In the laboratory, Ga2O3 (film, ε) shows a band gap of 4.9 eV.
In the laboratory, CuCl (F-43m, zincblende, direct, 4.2 K) shows a band gap of 3.43 eV.
According to lab measurements, AgCl (face-centred cubic) has a band gap of 3.3 eV.
In the laboratory, CdTe (direct, undoped, 298 K) shows a band gap of 1.5 eV.
In the laboratory, Te (77 K) shows a band gap of 0.33 eV.
In the laboratory, K4Cu8Ge3S12 (cubic) shows a band gap of 2.2 eV.
In the laboratory, Mg0.33Zn0.67O (P63mc, film, wurtzite, direct, approximate value, metastable film grown by pulsed laser deposition) shows a band gap of 4.0 eV.
In the laboratory, Ag2O shows a band gap of 1.4 eV.